| Compound | E_g (eV) |
|---|---|
| CuTeI | 1.4 |
| ditellurium iodide | 0.69 |
| neodymium ditelluride | 0.48 |
| CsZnLaTe3 | 2.12 |